Values from experiment

Sn (Fd-3m, α (grey, diamond), for Sn-Sn) by measurement -> bond length 2.8 Å
HfF4 (mean over the coordination shell, for Hf-F) by measurement -> bond length 2.094 Å